Values from experiment

compound, source, unit cell
"Sm0.5Ca0.5Mn0.8Cr0.2O3 (polycrystal, orthorhombic perovskite, Pnma, 298 K)", measured, "a = 5.419 Å, b = 7.584 Å, c = 5.363 Å"
"Fe2(SO4)3 (R-3, mikasaite)", measured, "a = 8.14 Å, c = 21.99 Å"